Values from experiment

In the laboratory, Ag0.5Pd0.5 (293 K) shows a thermal conductivity of 33.5 W/(m K).